formula, source, unit cell
"Al2O3 (powder, standard reference powder, uncorrected for slight instrument miscalibration)", measured, "a = 4.759 Å, c = 12.99 Å"
Rb6P6O18(H2O)6, measured, "a = 9.662 Å, b = 9.64 Å, c = 8.704 Å"
Sr2Ta2O7 (123 K), measured, "a = 3.94 Å, b = 27.15 Å, c = 5.692 Å"
Rb2KC60, measured, a = 14.36 Å
"TlGdS2 (R-3m, alpha-NaFeO2 type)", measured, "a = 4.1 Å, c = 22.34 Å"
"NaCN (Fm-3m, NaCl type)", measured, a = 5.893 Å
"Ni0.6Mg0.4Fe2O4 (Fd-3m, ceramic, spinel, quenched from 1570 K)", measured, a = 8.35 Å
"TmPdSn (P-62m, Fe2P type)", measured, "a = 7.42 Å, c = 3.92 Å"
"Ne (Fm-3m, fcc (A1))", measured, a = 4.429 Å
Cs4Sn4(NH3)2, measured, "a = 13.669 Å, b = 9.627 Å, c = 13.852 Å"
Ag2S (acanthite), measured, "a = 4.228 Å, b = 6.928 Å, c = 7.862 Å"
"AuSb2 (Pa-3, pyrite)", measured, a = 6.66 Å